Reported measurements

In the laboratory, CaMgSi2O6 (polycrystal, clinopyroxene) shows a transverse speed of sound of 4.77 km/s.
In the laboratory, Y (hexagonal, along c, 293 K) shows a transverse speed of sound of 2.33 km/s.
In the laboratory, BN (F-43m, zinc blende, (C11-C12)/2 mode, derived from elastic constants, along [110], 300 K) shows a transverse speed of sound of 9.6 km/s.
According to lab measurements, Mg2SiO4 (Fd-3m, ringwoodite (γ), isotropic aggregate average) has a transverse speed of sound of 5.77 km/s.